Values from experiment

Sr2FeReO6 (cubic double perovskite) by measurement -> Curie temperature 405 K
Mn2VAl (Fm-3m, L21, approximate) by measurement -> Curie temperature 765 K
LaMn0.9Ga0.1O3 (polycrystal, orthorhombic perovskite, approximate, from magnetisation) by measurement -> Curie temperature 125 K
Ba2FeMoO6 (powder, cubic double perovskite) by measurement -> Curie temperature 345 K
FePd (polycrystal, approximate; initially disordered sample, ordering during heating) by measurement -> Curie temperature 740 K
Pr2Co13Fe4 by measurement -> Curie temperature 1151 K
MgFe2O4 (spinel, partly inverted, 10% of Mg on A sites) by measurement -> Curie temperature 713 K
Fe7S8 (monoclinic pyrrhotite) by measurement -> Curie temperature 573 K
YFe11TiC0.9 by measurement -> Curie temperature 678 K
Tb(OH)3 by measurement -> Curie temperature 3.7 K
Co0.08Pd0.92 by measurement -> Curie temperature 275 K
Ni54.37Mn21.24Ga24.39 (powder, on heating, stress-relief annealed in argon) by measurement -> Curie temperature 353.1 K
Fe2CrAl (Pm-3m, powder, B2 type) by measurement -> Curie temperature 376 K
Pb2FeMoO6 (Fm-3m) by measurement -> Curie temperature 272 K
Gd0.25Fe0.75 (amorphous, film) by measurement -> Curie temperature 460 K
Fe3O4 (magnetite, approximate) by measurement -> Curie temperature 860 K
CoFeF5(H2O)2 (powder, ferrimagnetic ordering, printed as T_N) by measurement -> Curie temperature 27 K
Gd0.76Tb0.24 by measurement -> Curie temperature 280 K
SmFe10.5Mo1.5 (I4/mmm, ThMn12 type) by measurement -> Curie temperature 460 K
GdPt2.6 by measurement -> Curie temperature 41 K
Ba2Zn2Fe28O46 by measurement -> Curie temperature 705 K
Rb0.82Mn(Fe(CN)6)0.94(H2O) by measurement -> Curie temperature 11 K
Cu2OSeO3 by measurement -> Curie temperature 59 K
Pb2MnReO6 (Mn2+ Re6+ compound) by measurement -> Curie temperature 123 K
CeNi0.4Cu0.6 (spin-glass state above Tc up to 2 K) by measurement -> Curie temperature 1.1 K
CuCrMnO4 (spinel) by measurement -> Curie temperature 45 K
EuS (film, approximate, ultrathin film about 1 nm thick, reduced below bulk value) by measurement -> Curie temperature 10 K
GdNi5 by measurement -> Curie temperature 33 K
Ba5.1(Ni1.1Cu0.4)Ti2.7Fe12.3Mn0.4O31 (18H hexagonal ferrite) by measurement -> Curie temperature 564 K
Fe0.799Zn0.201 (Im-3m, polycrystal, bcc) by measurement -> Curie temperature 925 K
Tb3Fe27.0Cr2.0H2.8 (C2/m, powder) by measurement -> Curie temperature 530 K
Er3Fe5O12 by measurement -> Curie temperature 551.4 K